- K2Zn(SO4)2(H2O)6 (at 589 nm, middle principal value): refractive index (lab-measured) 1.5